Laboratory data

[measured] CaAl2Si3O10(H2O)3 (scolecite, pseudo-orthorhombic Fd setting): monoclinic angle β = 91 °
[measured] BaSnS2 (monoclinic): monoclinic angle β = 97 °
[measured] Cu3(CO3)2(OH)2 (azurite): monoclinic angle β = 92 °
[measured] PbSO3 (scotlandite, monoclinic): monoclinic angle β = 106 °